Reported measurements

## Cu0.754Pt0.246 (for Cu, 1220 to 1369 K)
Measured results
diffusion prefactor D0: 0.53 cm²/s

## Si (low dopant concentration, for Sb)
Measured results
diffusion prefactor D0: 12.9 cm²/s